Experimental results

- TlSr2Br5: density (experimental) 5.03 g/cm³
- PtAs2 (sperrylite, mineral, specific gravity): density (experimental) 10.5 g/cm³
- (ZrO2)0.97(Y2O3)0.03 (ceramic, 298 K): density (experimental) 6.05 g/cm³
- H2O (ordinary ice, tridymite-like, 273 K): density (experimental) 0.917 g/cm³
- KBrO3: density (experimental) 3.25 g/cm³
- Gd (hcp, 373 K): density (experimental) 7.872 g/cm³
- TmOF: density (experimental) 8.93 g/cm³
- Rh3Ge4 (tetragonal): density (experimental) 8.5 g/cm³
- AgHgSI (high-temperature orthorhombic, directly measured density): density (experimental) 6.67 g/cm³
- Na2Ga2SnS6 (α, orthorhombic): density (experimental) 3.073 g/cm³
- W (initial density of shock-test sample): density (experimental) 19.224 g/cm³
- Al6Si2O13 (mullite, calculated theoretical (pore-free) density): density (experimental) 3.15 g/cm³
- NH4I (298 K): density (experimental) 2.514 g/cm³
- NH4F (hexagonal): density (experimental) 1.009 g/cm³
- Ce (P63/mmc, α, hcp): density (experimental) 6.775 g/cm³
- Ca3Al2(SiO4)3 (grossular): density (experimental) 3.56 g/cm³
- AcCl3 (printed as specific gravity): density (experimental) 4.81 g/cm³
- V2O3 (rhombohedral): density (experimental) 4.82 g/cm³
- P (violet): density (experimental) 2.34 g/cm³
- Zn: density (experimental) 7.16 g/cm³
- PrB6 (Pm-3m, cubic, CsCl type): density (experimental) 4.85 g/cm³
- Yb4As3 (R3, deformed anti-Th3P4 type, rhombohedral): density (experimental) 8.988 g/cm³
- Y3Al5O12 (Ia-3d): density (experimental) 4.554 g/cm³
- Pd2Si (P-62m, hexagonal, large cell): density (experimental) 9.46 g/cm³
- As (gray, rhombohedral): density (experimental) 5.75 g/cm³
- ZnS (Ag-doped, specific gravity): density (experimental) 4.09 g/cm³
- CdY4S7 (monoclinic, X-ray density): density (experimental) 4.28 g/cm³
- Mn3Al2(SiO4)3 (spessartite garnet, natural gem material): density (experimental) 4.15 g/cm³
- Al2SiO5 (Pnma, sillimanite, natural mineral, typical average): density (experimental) 3.24 g/cm³
- Hf (hcp): density (experimental) 13.31 g/cm³
- La2.02Tb1.98Ge3S12 (trigonal, calculated from X-ray cell): density (experimental) 4.685 g/cm³
- Al6Si2O13 (mullite, specific gravity): density (experimental) 3.2 g/cm³